Experimental results

- Bi5.95Ce0.05Cu2Se3.6Cl0.4O6 (polycrystal, total, perpendicular to sintering pressure, 300 K): thermal conductivity (measured) 0.88 W/(m K)
- Al (99% purity, 573 K): thermal conductivity (measured) 222 W/(m K)
- BeAl2O4 (undoped): thermal conductivity (measured) 23 W/(m K)
- Sn (400 K): thermal conductivity (measured) 63 W/(m K)
- MgAl2O4 (spinel, 773 K): thermal conductivity (measured) 9.1 W/(m K)
- Fe (573 K): thermal conductivity (measured) 56 W/(m K)
- AlN (ceramic, low-temperature peak value of polycrystalline ceramic, 180 K): thermal conductivity (measured) 150 W/(m K)
- ZrO2 (corrected to zero porosity, 373 K): thermal conductivity (measured) 1.9 W/(m K)
- Al2O3 (sapphire, 60° orientation, 273 K): thermal conductivity (measured) 46 W/(m K)
- Cu (298 K): thermal conductivity (measured) 415 W/(m K)
- Sn (along c, 300 K): thermal conductivity (measured) 52 W/(m K)
- Cd (573 K): thermal conductivity (measured) 88 W/(m K)
- Zr (polycrystal, commercially pure, 99.2% Zr+Hf, up to 4.5 wt% Hf): thermal conductivity (measured) 22 W/(m K)
- Mg (P63/mmc, hcp, 293 to 373 K): thermal conductivity (measured) 155 W/(m K)
- LiSrAlF6 (P-31c, colquiriite, Cr3+-doped laser crystal): thermal conductivity (measured) 3.1 W/(m K)
- SiO (amorphous, film, 300 K): thermal conductivity (measured) 1.5 W/(m K)